Laboratory data

Experiments find that (NPF2)4 (P21/c, monoclinic, high-temperature form) has a density of 2.2 g/cm³. Experiment gives Cu5FeS4 (Pbca, bornite, specific gravity of mineral) a density of 5.1 g/cm³. Experiments find that Mo2N has a density of 9.4 g/cm³. Experiments find that K2O (cubic) has a density of 2.3 g/cm³. Experiment gives SrCO3 (strontianite, natural, 0.3 wt% BaO, 0.15 wt% CaO) a density of 3.6 g/cm³. Experiments find that Na2SO4 (Fddd, thenardite) has a density of 2.7 g/cm³. Experiments find that ThS2 has a density of 7.3 g/cm³. Experiment gives NaAlSiO4 (carnegieite, X-ray density) a density of 2.5 g/cm³. Experiments find that CaMgSi2O6 (C2/c, diopside) has a density of 3.3 g/cm³. Experiments find that CuBGeSe4 (tetragonal) has a density of 4.5 g/cm³. Experiments find that NaAlSi3O8 (albite, specific gravity) has a density of 2.6 g/cm³. Experiment gives ReSi2 (I4/mmm, tetragonal) a density of 11 g/cm³. Experiment gives CsAl(SO4)2(H2O)12 (cubic alum) a density of 2 g/cm³. Experiments find that Cu2SiS3 (monoclinic, low-temperature modification, experimental density) has a density of 3.9 g/cm³. Experiment gives HfP a density of 9.8 g/cm³. Experiments find that Al2(SO4)3(H2O)18 (85 K) has a density of 1.7 g/cm³. Experiment gives NpB2 (hexagonal, theoretical density from lattice) a density of 12 g/cm³. Experiment gives (NH4)2SiF6 (Fm-3m, cryptohalite, synthetic) a density of 2 g/cm³. Experiment gives Pb9As13S28 (liveingite, monoclinic) a density of 5.4 g/cm³. Experiment gives Tl4GeS4 (monoclinic, directly measured density) a density of 6.7 g/cm³. Experiments find that Gd2O2S (Tb-doped) has a density of 7.3 g/cm³. Experiments find that Ta (Im-3m, bcc, 298 K) has a density of 17 g/cm³. Experiment gives Mg2SiO4 (Pnma, polycrystal, α (olivine), hot-pressed specimen, 298 K) a density of 3.2 g/cm³. Experiment gives BaCl2 (α) a density of 3.9 g/cm³. Experiments find that Np (γ, 853 K) has a density of 19 g/cm³. Experiments find that (Na2O)1.29(Al2O3)11 (P63/mmc, beta alumina, calculated from X-ray cell) has a density of 3.2 g/cm³. Experiment gives CdTe a density of 5.8 g/cm³. Experiment gives C (polycrystal, graphite, fired graphite, 293 K) a density of 2.2 g/cm³. Experiment gives KCl (140 K) a density of 2 g/cm³. Experiment gives Fe7C3 (powder, ferromagnetic) a density of 7.6 g/cm³. Experiment gives MoS2 (2H) a density of 4.9 g/cm³. Experiment gives IrBr3 (CrCl3 type) a density of 6.5 g/cm³.